composition & method & quadrupole splitting [mm/s] \\
\hline
Fe2(PO4)O (Pnma, α, Fe(II) site, for Fe, 295 K) & experiment & 2.394 \\
Nd3Fe24.5Cr4.5 (Fe site group 3 of 5, for Fe, 4.2 K) & experiment & 0.08 \\
LiSn (1a site, for Sn, 298 K) & experiment & 0.91 \\
Gd1.85Sr0.15Cu0.95Fe0.05O4 (polycrystal, T', E site (fourfold), for Fe, 295 K) & experiment & 1.7 \\